{"formula": "Mg3B2O6 (at 589 nm, least principal value)", "source": "experimental", "refractive index": 1.652}
{"formula": "InP (zincblende, 300 K)", "source": "experimental", "refractive index": 3.4}
{"formula": "NaHSO4 (P-1, at 589 nm, triclinic, greatest principal value)", "source": "experimental", "refractive index": 1.47}
{"formula": "Y2O3 (film, at 550 nm, substrate at 250 C)", "source": "experimental", "refractive index": 1.87}
{"formula": "CaCuVO4(OH) (P212121, at 589 nm, calciovolborthite, greatest principal value)", "source": "experimental", "refractive index": 2.09}
{"formula": "FeCr2O4 (Fd-3m, at 671 nm, chromite, natural mineral)", "source": "experimental", "refractive index": 2.1}
{"formula": "(NH4)3H(SO4)2 (at 589 nm, greatest principal value)", "source": "experimental", "refractive index": 1.528}
{"formula": "RbClO4 (at 486 nm, orthorhombic, least principal value)", "source": "experimental", "refractive index": 1.4732}
{"formula": "SrS2O6(H2O)4 (at 589 nm, hexagonal, smaller principal index)", "source": "experimental", "refractive index": 1.5252}
{"formula": "Au (at 800 nm)", "source": "experimental", "refractive index": 0.19}
{"formula": "CaF2 (Eu-doped)", "source": "experimental", "refractive index": 1.44}
{"formula": "Mg1.575Fe5.425Si8O22(OH)2 (at 589 nm, cummingtonite, monoclinic, least principal value)", "source": "experimental", "refractive index": 1.666}
{"formula": "Bi12SiO20 (at 515 nm)", "source": "experimental", "refractive index": 2.6}
{"formula": "InP (at photon energy near the band gap, 300 K)", "source": "experimental", "refractive index": 3.41}
{"formula": "AgNO3 (at 589 nm, single value)", "source": "experimental", "refractive index": 1.74}
{"formula": "Na2HAsO4(H2O)7 (at 589 nm, monoclinic)", "source": "experimental", "refractive index": 1.4658}
{"formula": "LiI(H2O)3 (at 589 nm, hexagonal, along c)", "source": "experimental", "refractive index": 1.625}
{"formula": "Cr2O3 (at 589.3 nm, 293 K)", "source": "experimental", "refractive index": 2.5}
{"formula": "Te (4 to 8 um, approximate, along c)", "source": "experimental", "refractive index": 6.25}
{"formula": "AgI (P63mc, at 589 nm, wurtzite (B4), along c)", "source": "experimental", "refractive index": 2.229}
{"formula": "SiO2 (amorphous, at 587.6 nm, relative to air, 293 K)", "source": "experimental", "refractive index": 1.4585}
{"formula": "TiO2 (in the basal plane)", "source": "experimental", "refractive index": 2.62}
{"formula": "Na2HPO4(H2O)12 (at 589 nm, monoclinic)", "source": "experimental", "refractive index": 1.4361}
{"formula": "MgAl2O4 (Fd-3m, polycrystal, at 500 nm, spinel, 298 K)", "source": "experimental", "refractive index": 1.723}